Reported measurements

Task: give the experimental result for Mg0.27Zn0.73O (P63mc, film, wurtzite, coherently strained to ZnO substrate, 298 K).
Answer: unit cell a = 3.25 Å

Q: What unit cell has been measured for RbDySiS4 (orthorhombic)?
A: a = 6.34 Å, b = 6.61 Å, c = 16.95 Å.